Values from experiment

formula & method & saturation moment per atom [μB] \\
\hline
CuFe2O4 (0 K) & experiment & 0.186 \\
Cu2MnIn (Heusler, 0 K) & experiment & 0.988 \\
YCo4B (4.2 K) & experiment & 0.442 \\
MnSi (P213, B20, helimagnet, field-polarised above 6.2 kOe, 1.4 K) & experiment & 0.2 \\
GdNi4B & experiment & 1.07 \\
Tm3Fe5O12 (garnet, 0 K) & experiment & 0.05 \\
Mn0.28Pt0.72 (polycrystal, per Mn, in 2 T field, arc-melted, 298 K) & experiment & 0.84 \\
Co0.827Mn0.173 & experiment & 0.89 \\
GdRu2 & experiment & 2.12 \\
TbOs2 & experiment & 2.44 \\
Y3Fe5O12 (garnet, 0 K) & experiment & 0.25 \\
Ce0.4Pr0.6Al2 (4.2 K) & experiment & 0.583 \\
YCo5 (average per Co atom) & experiment & 1.38 \\
PrMn2Ge2 (I4/mmm, powder, ThCr2Si2 type, at 20 kOe, 4.2 K) & experiment & 0.78 \\
Ti0.95Co0.05O2 (film, rutile, as-made MBE film) & experiment & 0.0167 \\
Sr1.95Eu0.05FeMoO6 (I4/m, tetragonal double perovskite, 16.39% Fe/Mo antisite defects, 5 K) & experiment & 0.281 \\
Ni3Mn (atomically disordered) & experiment & 0.1 \\
GdFe2 & experiment & 1.12 \\
GdCo9Si2 & experiment & 0.15 \\
Eu0.66Nd0.34O0.66N0.34 (Fm-3m, NaCl type, 4.2 K) & experiment & 1.58 \\
Fe (saturation along cube edge) & experiment & 2.2 \\
CeRu2Ge2 & experiment & 0.43 \\
Ni3Mn & experiment & 1.02 \\
Fe4N & experiment & 1.8 \\
YCo3NiB (at 9 T, 4.2 K) & experiment & 0.283 \\
Sr2CrReO6 (film, on SrTiO3, approximate, antisite defects below 20%) & experiment & 0.08 \\
Ca2FeReO6 (P21/c, double perovskite) & experiment & 0.24 \\
FeV2O4 (spinel) & experiment & 0.151 \\
Dy2Co7B3 (at 7 T, 4 K) & experiment & 1.07 \\
PtMnSn (ground state) & experiment & 1.17 \\
Tb0.4Dy0.6Al2 (4.2 K) & experiment & 3.02 \\
CuCr2S4 (spinel) & experiment & 0.654 \\